composition & method & superconducting temperature [K] \\
\hline
Tl2Ba2Ca2Cu3O10 (approximate) & experiment & 125 \\